Laboratory data

## InSb (F-43m, zincblende, heavy hole, along [100], 20 K)
Measured results
hole mass: 0.32 m_e

## CdSe (P63mc, wurtzite, A valence band (Γ9), in the basal plane)
Measured results
hole mass: 0.28 m_e

## SiC (6H)
Measured results
hole mass: 1 m_e

## GaAs (light holes, 4 K)
Measured results
hole mass: 0.08 m_e

## C (Fd-3m, diamond, 298 K)
Measured results
hole mass: 0.75 m_e

## PtSb2 (Pa-3, cubic, ellipsoid, second perpendicular component)
Measured results
hole mass: 0.06 m_e

## ZnSe (density-of-states)
Measured results
hole mass: 0.6 m_e

## GaP (F-43m, zincblende, light holes, 300 K)
Measured results
hole mass: 0.18 m_e

## Si (probably density-of-states)
Measured results
hole mass: 0.55 m_e

## Ge (density-of-states, 298 K)
Measured results
hole mass: 0.34 m_e

## Ge (average over directions, light holes)
Measured results
hole mass: 0.04 m_e

## Ge (Fd-3m, diamond, near k = 0 along [111], light holes)
Measured results
hole mass: 0.043 m_e